- CrCl2 (orthorhombic, 298 K): formation enthalpy (experimental) -94 kcal/mol
- Fe3O4 (magnetite, spinel, 298 K): formation enthalpy (experimental) -265 kcal/mol
- TiH1.974 (298.15 K): formation enthalpy (experimental) -30 kcal/mol
- PBr5 (298 K): formation enthalpy (experimental) -61 kcal/mol